compound	unit cell (experimental)
Fe2SiS4 (orthorhombic)	a = 12.41 Å, b = 7.2 Å, c = 5.81 Å
Tl2SiF6 (Fm-3m, K2PtCl6 type (J1_1))	a = 8.6 Å
Pr3TlC (Pm-3m, perovskite)	a = 5.08 Å
La2ZrS5 (orthorhombic)	a = 11.49 Å, b = 7.39 Å, c = 8.22 Å
KNbO3 (cubic perovskite, treated as cubic, small rhombohedral strain neglected)	a = 4.02 Å
Fe3B (I-4, high-temperature, Ni3P type)	a = 8.65 Å, c = 4.3 Å
RbMnFeF6 (high-temperature form)	a = 7.15 Å, b = 7.43 Å
Ho5Co6Sn18 (I41/acd, polycrystal, Tb5Rh6Sn18 type, 583 K)	a = 13.62 Å, c = 27.21 Å
Nb2O5 (B (monoclinic), axes may be relabelled to match related structures)	a = 12.73 Å, b = 4.88 Å, c = 5.56 Å
AgSbS2 (monoclinic, short axis taken as c, 298 K)	a = 12.86 Å, b = 13.22 Å, c = 4.41 Å
Co (powder, fcc, in Co-W compact annealed at 800 C)	a = 3.55 Å
CeC2 (tetragonal)	c = 6.48 Å
Ag1.75InSb5.75Se11 (monoclinic, 153 K)	a = 13.42 Å, b = 4.08 Å, c = 19.16 Å
Ba(Cd0.5Os0.5)O3 (perovskite, (NH4)3FeF6 type)	a = 8.32 Å
CaBa(CO3)2 (alstonite)	a = 5 Å, b = 8.79 Å, c = 6.12 Å
Cs2NaBi(NO2)6 (J2_1 or related)	a = 11.15 Å